| compound | refractive index, lab-measured |
|---|---|
| CdTe (at 1060 nm, 293 K) | 2.8 |
| Al2O3 (R-3c, at 450 nm, sapphire, in the basal plane) | 1.8 |